Experiments find that Mn2B (tetragonal, theoretical density from lattice) has a density of 7.18 g/cm³.
Experiment gives Pd0.4Ag0.6 a density of 11 g/cm³.
Experiment gives Mn5Al4Si5O21(H2O)3 (sursassite) a density of 3.256 g/cm³.
Experiments find that Rb (cubic) has a density of 1.53 g/cm³.
Experiment gives Au0.748Pt0.252 a density of 19.9 g/cm³.
Experiment gives Mn3(OH)2B(OH)4(PO4) (seamanite, specific gravity of mineral) a density of 3.13 g/cm³.
Experiments find that MgH2 (P42/mnm, rutile) has a density of 1.419 g/cm³.
Experiment gives Be (from specific gravity, 293 K) a density of 1.87 g/cm³.
Experiment gives Be3Al2Si6O18 (beryl, calculated from X-ray cell) a density of 2.64 g/cm³.
Experiments find that K2Mo3O10 (C2/c, X-ray density) has a density of 3.64 g/cm³.
Experiment gives Pu0.934Ga0.066 (δ, 853 K) a density of 15.441 g/cm³.
Experiments find that MgSO4(H2O) (kieserite, printed as specific gravity) has a density of 2.571 g/cm³.